Values from experiment

As measured, Na2La(SiO4)(OH) (Pnma, orthorhombic, Pnma, average over 8-coordinate La site, for La-O) is found to have a bond length of 2.6 Å. As measured, SiO2 (α-quartz, approximate, for Si-O) is found to have a bond length of 1.6 Å.